Experimental results

Researchers measured Fe (over 99.9% pure, 298 K) and found that its resistivity is 9.9 μΩ cm.
Researchers measured Pu (273 K) and found that its resistivity is 160 μΩ cm.
Researchers measured TaC (Fm-3m, ceramic, NaCl type) and found that its resistivity is 42 μΩ cm.
When Sb (electrical conductivity, 273 to 303 K) is measured, the resistivity is 40 μΩ cm.